Laboratory data

## (PNCl2)3 (orthorhombic)
Measured results
melting point: 114 °C

## Ca (β)
Measured results
melting point: 842 °C

## Al (powder, Al in elemental Al-Cu-Ti powder mixture, heated at 10 C/min)
Measured results
melting point: 660 °C

## Hg (rhombohedral)
Measured results
melting point: -38.9 °C

## S (rhombic)
Measured results
melting point: 114.5 °C

## NaCN
Measured results
melting point: 563 °C

## TiO1.985 (heated in air, oxygen-deficient)
Measured results
melting point: 1843 °C

## Sm3S4
Measured results
melting point: 1799 °C

## Ga3K (incongruent, approximate)
Measured results
melting point: 595 °C

## Tl2Se3 (incongruent)
Measured results
melting point: 274 °C

## La2Be2O5 (Nd-doped)
Measured results
melting point: 1360 °C

## S (crystalline)
Measured results
melting point: 115 °C

## Y2O3 (ceramic, congruent)
Measured results
melting point: 2420 °C

## SnBr4
Measured results
melting point: 33 °C

## Ti0.3W0.7
Measured results
melting point: 2200 °C

## La3Ga5.5Nb0.5O14
Measured results
melting point: 1470 °C

## Ne (solid)
Measured results
melting point: -248.6 °C

## CoCl2 (in HCl atmosphere)
Measured results
melting point: 730 °C

## Pd0.885Ru0.115 (solidus temperature)
Measured results
melting point: 1649 °C

## Ru
Measured results
melting point: 2335 °C

## AgAlP2Se6 (monoclinic, congruent)
Measured results
melting point: 588 °C

## ReCl5 (MoCl5 type)
Measured results
melting point: 261 °C

## B (crystalline)
Measured results
melting point: 2050 °C

## La2O3 (rounded to nearest 100 °C)
Measured results
melting point: 2300 °C